Laboratory data

Researchers measured Mn (at 435.8 nm, in vacuum) and found that its refractive index is 2.1.
When CuFeOAsO4 (at 589 nm, middle principal value) is measured, the refractive index is 1.9.